HfO2 (film, SiO2 interlayer between HfO2 and Si, zero-field, with Si, HfO2's edge is higher) by measurement -> size of the conduction band offset 1.9 eV
(HfO2)0.215(Al2O3)0.785 (film on (-201) Ga2O3, with Ga2O3, (HfO2)0.215(Al2O3)0.785's edge is higher) by measurement -> size of the conduction band offset 1.53 eV
GaAs (average over several faces, amorphous and crystalline Ge, with Ge) by measurement -> size of the conduction band offset 0.19 eV
ZnO (film, ZnO grown by plasma-enhanced MBE, with GaN, GaN's edge is higher) by measurement -> size of the conduction band offset 0.8 eV
GaSb ((110) face, amorphous Si on GaSb(110), staggered gaps, with Si) by measurement -> size of the conduction band offset 0.49 eV
Si (thermally grown amorphous oxide on silicon, with SiO2, SiO2's edge is higher) by measurement -> size of the conduction band offset 3.2 eV
In0.52Al0.48As (with In0.53Ga0.47As, In0.52Al0.48As's edge is higher) by measurement -> size of the conduction band offset 0.53 eV
HfO2 (film, oxide grown by ALD, with Ge, HfO2's edge is higher) by measurement -> size of the conduction band offset 2 eV
AlN (with GaN, along [0001]) by measurement -> size of the conduction band offset 2.05 eV
SiO2 (amorphous, film, (100) face, with Si) by measurement -> size of the conduction band offset 3.25 eV
CdTe (average, CdTe(111) on GaAs(001), with GaAs) by measurement -> size of the conduction band offset 0.25 eV
Al2O3 (film, ALD Al2O3 on PLD film, type I, with (Al0.65Ga0.35)2O3, Al2O3's edge is higher) by measurement -> size of the conduction band offset 0.67 eV
AlSb ((100) face, AlSb on GaSb(100), with GaSb) by measurement -> size of the conduction band offset 0.51 eV
Al2O3 ((001) face, face is that of the Si substrate, with Si) by measurement -> size of the conduction band offset 2.13 eV
InAs (with AlSb, AlSb's edge is higher) by measurement -> size of the conduction band offset 1.27 eV
MoS2 (atomically thin van der Waals heterostructure, with WSe2) by measurement -> size of the conduction band offset 0.76 eV
Al2O3 (film, ALD Al2O3, type I, with (Al0.14Ga0.86)2O3, Al2O3's edge is higher) by measurement -> size of the conduction band offset 1.67 eV
Al2O3 (film, with Si) by measurement -> size of the conduction band offset 2.2 eV
GaAs (with Ge, GaAs's edge is higher, 300 K) by measurement -> size of the conduction band offset 0.268 eV
CdTe ((110) face, crystalline CdTe on cleaved GaAs(110), with GaAs, GaAs's edge is higher) by measurement -> size of the conduction band offset 0.13 eV
Si0.75Ge0.25 (film, strained, on unstrained Si (y = 0), error 60 meV, with Si) by measurement -> size of the conduction band offset 0 eV
ZnO (with HfO2, HfO2's edge is higher) by measurement -> size of the conduction band offset 2.29 eV
GaAs (n-N isotype heterojunction, with Al0.3Ga0.7As) by measurement -> size of the conduction band offset 0.248 eV
Cd2SnO4 (film, derived from measured valence band offset and bandgap difference, with ZnS, ZnS's edge is higher) by measurement -> size of the conduction band offset 2.38 eV
In0.52Al0.48As (with InP, In0.52Al0.48As's edge is higher) by measurement -> size of the conduction band offset 0.35 eV
Ga2O3 (ALD-deposited SiO2 film, from valence offset and gaps, with SiO2, SiO2's edge is higher) by measurement -> size of the conduction band offset 2.87 eV
SiO2 (amorphous, film, ALD SiO2 on (-201) Ga2O3 crystal, with Ga2O3, SiO2's edge is higher) by measurement -> size of the conduction band offset 3.76 eV
ZrO2 (film, 3.2 nm film, with Si, ZrO2's edge is higher) by measurement -> size of the conduction band offset 1.23 eV
Al2O3 (amorphous, film, 4H-SiC, barrier height from tunnelling current, with SiC, Al2O3's edge is higher) by measurement -> size of the conduction band offset 1.58 eV
In0.5Al0.5P (with GaAs, In0.5Al0.5P's edge is higher) by measurement -> size of the conduction band offset 0.31 eV
ZrO2 (film, barrier for electron injection from silicon substrate, approximate, with Si, ZrO2's edge is higher) by measurement -> size of the conduction band offset 1.5 eV
Ga0.47In0.53As (with Al0.48In0.52As, Al0.48In0.52As's edge is higher) by measurement -> size of the conduction band offset 0.5 eV